Measured properties

- Hg3Te2BrI (monoclinic): monoclinic angle β (lab-measured) 90.12 °
- KFe2.25Mg0.75AlSi3O10(OH)2 (powder, biotite): monoclinic angle β (lab-measured) 100.13 °
- CePO4 (monazite, P21/n setting): monoclinic angle β (lab-measured) 104 °
- Ca3SiO5 (M3, alite, monoclinic subcell): monoclinic angle β (lab-measured) 116.31 °
- BaIrO2.96 (9R, distorted BaRuO3 type, monoclinic): monoclinic angle β (lab-measured) 103.27 °
- NaAl(PO4)F (lacroixite): monoclinic angle β (lab-measured) 115.47 °
- Fe6Ge5Li (monoclinic): monoclinic angle β (lab-measured) 101.42 °
- FeSO4(H2O)4 (rozenite): monoclinic angle β (lab-measured) 90.4 °
- (PbS)1.14(NbS2)2 (monoclinic misfit layer, NbS2 sublattice): monoclinic angle β (lab-measured) 96.12 °
- NH4Ga2(GaSi3)O10(OH)2 (mica): monoclinic angle β (lab-measured) 101.3 °
- Am2(SO4)3(H2O)8: monoclinic angle β (lab-measured) 102.4 °
- ZnV2O6: monoclinic angle β (lab-measured) 111.55 °
- CaTiSiO5 (sphene, 298 K): monoclinic angle β (lab-measured) 113.95 °
- LaPO4 (monoclinic): monoclinic angle β (lab-measured) 103.21 °
- Pu (β, I2/m cell, phase stable above 125 C): monoclinic angle β (lab-measured) 92.13 °
- NaCaAlF6(H2O) (thomsenolite): monoclinic angle β (lab-measured) 96.4 °
- Mg7(PO4)2(OH)8 (raadeite): monoclinic angle β (lab-measured) 95.94 °
- MgP4 (powder, CdP4 type, monoclinic): monoclinic angle β (lab-measured) 81 °
- Tl2Sn2S5: monoclinic angle β (lab-measured) 108.6 °
- (Sn3Se3)(Cr1.9Sn0.04Se4): monoclinic angle β (lab-measured) 105.21 °
- YbCl3 (monoclinic, rounded value given for the whole DyCl3-LuCl3 series): monoclinic angle β (lab-measured) 111 °
- Al2Mg5Si3O10(OH)8 (penninite (chlorite)): monoclinic angle β (lab-measured) 97 °
- Ca(IO3)2 (lautarite): monoclinic angle β (lab-measured) 106.4 °
- Li0.35MoO3: monoclinic angle β (lab-measured) 106.5 °